Laboratory data

[lab-measured] Gd9(SiO4)6O1.5 (P63/m, oxyapatite): longitudinal speed of sound = 5708.8 m/s
[lab-measured] Zn3P2 (polycrystal): longitudinal speed of sound = 5290 m/s
[lab-measured] Bi6Cu2Se3BrO6 (polycrystal): longitudinal speed of sound = 3131 m/s
[lab-measured] H2O (ice): longitudinal speed of sound = 3845 m/s
[lab-measured] LiTaO3 (along normal to Y+47° cut): longitudinal speed of sound = 6300 m/s
[lab-measured] O2 (polycrystal, α, 22 K): longitudinal speed of sound = 1713 m/s
[lab-measured] SiO2 (quartz): longitudinal speed of sound = 5900 m/s
[lab-measured] Fe (from measured elastic properties): longitudinal speed of sound = 5850 m/s
[lab-measured] Ti3AlCN (312 MAX phase): longitudinal speed of sound = 9092 m/s
[lab-measured] Ru (polycrystal, 293 K): longitudinal speed of sound = 6728 m/s
[lab-measured] Zn4Si2O7(OH)2(H2O) (hemimorphite, near a-b plane; along = direction cosines, along [-0.742,0.671,-0.001], 298 K): longitudinal speed of sound = 5860 m/s
[lab-measured] Si3N4 (ceramic, hot isostatically pressed): longitudinal speed of sound = 11290 m/s
[lab-measured] Zn4Si2O7(OH)2(H2O) (hemimorphite, near a-b plane; along = direction cosines, along [-0.954,-0.298,0.045], 298 K): longitudinal speed of sound = 5288 m/s
[lab-measured] Si3N4 (ceramic, β, sintered, acicular grains in fine-grained matrix): longitudinal speed of sound = 10600 m/s
[lab-measured] Nd (293 K): longitudinal speed of sound = 2720 m/s
[lab-measured] BN (F-43m, zincblende, orientational average): longitudinal speed of sound = 16420 m/s
[lab-measured] V (293 K): longitudinal speed of sound = 6023 m/s
[lab-measured] Pr (P63/mmc, α-La type (dhcp)): longitudinal speed of sound = 2660 m/s
[lab-measured] Zn4Si2O7(OH)2(H2O) (hemimorphite, near a-b plane; along = direction cosines, along [-0.845,-0.533,0.048], 298 K): longitudinal speed of sound = 5651 m/s
[lab-measured] PuO2: longitudinal speed of sound = 5572 m/s
[lab-measured] Bi2Sr2CaCu2O8 (ceramic, Bi2212, highly textured, along 45 deg to ab-plane, 290 K): longitudinal speed of sound = 3430 m/s
[lab-measured] Pt (along [111]): longitudinal speed of sound = 4242 m/s
[lab-measured] BaSnO3 (cubic, flux-grown, 298 K): longitudinal speed of sound = 6150 m/s
[lab-measured] H2O (P63/mmc, polycrystal, ice Ih, 260 K): longitudinal speed of sound = 3900 m/s
[lab-measured] Pb (Fm-3m, polycrystal, fcc): longitudinal speed of sound = 2219 m/s
[lab-measured] TiSe2 (P-3m1, along [110]): longitudinal speed of sound = 4800 m/s
[lab-measured] Zn4Si2O7(OH)2(H2O) (hemimorphite, near a-c plane; along = direction cosines, along [-0.906,0.008,-0.423], 298 K): longitudinal speed of sound = 5334 m/s
[lab-measured] LaB6 (along [111], 300 K): longitudinal speed of sound = 7779 m/s
[lab-measured] Ti (P63/mmc, hcp): longitudinal speed of sound = 6260 m/s
[lab-measured] Zn4Si2O7(OH)2(H2O) (hemimorphite, near a-c plane; along = direction cosines, along [-0.938,0.021,0.345], 298 K): longitudinal speed of sound = 5253 m/s
[lab-measured] K0.47Na0.53NbO3 ([001]C-poled, along [100]): longitudinal speed of sound = 7093 m/s
[lab-measured] ZnO (Z cut, along c): longitudinal speed of sound = 6330 m/s